Values from experiment

| composition | standard entropy [J/(mol K)], experimental |
|---|---|
| NbN (298 K) | 44 |
| ZnSe (α, second-law evaluation of vapour pressure, 298.15 K) | 66 |
| B2O3 (298 K) | 54 |
| CaMg2 (hexagonal, 298 K) | 103 |
| AlF3 (trigonal, 298.15 K) | 66 |
| Na2S2O3(H2O)5 (298 K) | 372 |
| CaAl2Si2O8 (anorthite, 298.15 K) | 205 |
| VB2 (298 K) | 33 |
| V2O5 (298 K) | 131 |
| UO3 (298 K) | 99 |
| NH4Cl (solid, 298 K) | 95 |
| Pd (fcc, 298 K) | 38 |
| MnS (green, 298 K) | 80 |
| PtF6 (cubic) | 236 |
| AgNO3 (298 K) | 141 |
| CdS (298 K) | 74 |